Measured properties

| composition | Young's modulus [GPa], lab-measured |
|---|---|
| BaTiO3 (ceramic) | 117 |
| Mo2C (polycrystal, cph (L'3)) | 533 |
| KCl (Fm-3m, sylvite, along [110]) | 19 |
| Si (film, polysilicon, polycrystalline film) | 162 |
| K (cubic, 298 K) | 2.2 |
| U (approximate, depends on manufacture, 373 K) | 186 |
| Si (Fd-3m, diamond, isotropic polycrystal average) | 172 |
| Si | 152 |